Reported measurements

Experiments find that LiNbO3 (trigonal (3m), r13, high frequency (clamped)) has a Pockels coefficient of 8.6 pm/V. Experiment gives GaAs (at 3390 nm, r41, clamped, at 63 MHz, semi-insulating) a Pockels coefficient of 1.5 pm/V. Experiments find that BaTiO3 (P4mm, tetragonal perovskite, r51, clamped) has a Pockels coefficient of 820 pm/V. Experiment gives SiO2 (point group 32, r41, clamped) a Pockels coefficient of 0.1 pm/V. Experiment gives ZnSe (at 546 nm, r41, unclamped (low frequency)) a Pockels coefficient of 2 pm/V. Experiment gives CdS (at 630 nm, hexagonal (6mm), r13, clamped, magnitude, sign opposite to r33) a Pockels coefficient of 1.1 pm/V. Experiment gives RbH2PO4 (r63, unclamped) a Pockels coefficient of 15.5 pm/V. Experiment gives LiNbO3 (at 633 nm, r33, clamped and unclamped equal, absolute value, congruent, doped 0.625 mol% ZrO2) a Pockels coefficient of 29.5 pm/V. Experiment gives La3Ga5SiO14 (r11) a Pockels coefficient of 2.3 pm/V. Experiment gives LiNbO3 (at 633 nm, r51, adiabatic, about 10 kHz) a Pockels coefficient of 32.6 pm/V. Experiment gives GaAs (at 10600 nm, zincblende, r41, clamped) a Pockels coefficient of 1.5 pm/V. Experiment gives ZnSe (at 633 nm, r41) a Pockels coefficient of 2 pm/V. Experiments find that GdCa4O(BO3)3 (at 632.8 nm, r21, unclamped, 298 K) has a Pockels coefficient of 0.5 pm/V. Experiment gives Ba0.25Sr0.75Nb2O6 (at 633 nm, r13, unclamped) a Pockels coefficient of 67 pm/V. Experiments find that GaP (r41, 298 K) has a Pockels coefficient of 0.97 pm/V. Experiment gives Ba2NaNb5O15 (at 633 nm, r42, unclamped (low frequency)) a Pockels coefficient of 92 pm/V. Experiments find that Ba2NaNb5O15 (r23, unclamped (low frequency), 298 K) has a Pockels coefficient of 13 pm/V. Experiment gives LiNbO3 (at 633 nm, r13, clamped, at 100 MHz) a Pockels coefficient of 8.6 pm/V. Experiment gives Sr0.5Ba0.5Nb2O6 (at 633 nm, tungsten bronze, effective rc = r33-(no/ne)^3 r13, unclamped) a Pockels coefficient of 205 pm/V. Experiments find that LiNbO3 (r33, unclamped) has a Pockels coefficient of 31 pm/V. Experiment gives LiNbO3 (at 632.8 nm, r113 (r13), clamped) a Pockels coefficient of 7.7 pm/V. Experiment gives Bi12GeO20 (at 510 nm) a Pockels coefficient of 3.4 pm/V. Experiments find that BaTiO3 (P4mm, tetragonal, r13) has a Pockels coefficient of 8 pm/V. Experiments find that KH2PO4 (at 633 nm, r63, at 9.17 GHz) has a Pockels coefficient of 10.2 pm/V.